By experiment, one obtains for SmO0.8F0.2FeAs a superconducting temperature of 49.5 K.

Measurements on PrOs4Sb12 yield a superconducting temperature of 1.86 K.

By experiment, one obtains for Nb0.2Ta0.2Ti0.2Zr0.2Ge0.2 (bcc) a superconducting temperature of 8.4 K.

Measurements on Bi2Sr2CaCu2O8 yield a superconducting temperature of 85 K.